compound & method & quadrupole splitting [mm/s] \\
\hline
Mg0.9Fe0.1SiO3 (garnet, Fe2+ at six-coordinated site, for Fe, 298 K) & experiment & 1.3 \\
Mg0.12Fe0.85Ca0.02SiO3 (orthopyroxene, Fe2+ at M2 site, for Fe, 77 K) & experiment & 2 \\
CeFe4P12 (Im-3, filled skutterudite, for Fe, 77 K) & experiment & 0.37 \\
NOFe(NO3)4 (for Fe, 77 K) & experiment & 0.51 \\
GdAlO3 (ground-state splitting, 86.5 keV transition, above Néel temperature, for Gd) & experiment & 2.9 \\
Fe0.003Zn0.997 (for Fe, 4.2 to 300 K) & experiment & 0.5 \\
FeO(OH) (akaganéite, magnetically ordered, third of three sextets, for Fe, 4.2 K) & experiment & 0.81 \\
Fe3(PO4)2(OH)2(H2O)8 (ferrolaueite, Fe3+, 30% area, natural mineral, for Fe, 298 K) & experiment & 1.3 \\
Ca2.8Fe0.7Al1.3Si3O12 (Ia-3d, garnet, eightfold Fe2+, for Fe, 298 K) & experiment & 3.5 \\
Eu2FeSbO7 (Fd-3m, powder, pyrochlore, for Fe, 298 K) & experiment & 0.75 \\
Fe9O3(Si6O17)(OH)5 (P21/c, deerite, Fe2+, outer doublet; natural sample, minor Mg, Al, for Fe, 295 K) & experiment & 2.9 \\
Bi0.5Ba0.5Fe0.5Ti0.5O3 (paramagnetic doublet, for Fe, 298 K) & experiment & 0.5 \\
SnF4(BrF3) (for Sn) & experiment & 1.3 \\
Cu2SiTe3 (for Te, 130 K) & experiment & 4.1 \\
SrFe11O19 (P63/mmc, powder, magnetoplumbite, 4f2 site, nominal Fe-deficient composition, for Fe, 298 K) & experiment & 0.22 \\
Sr2Sn2(NO3)F7(H2O)2 (for Sn, 80 K) & experiment & 1.3 \\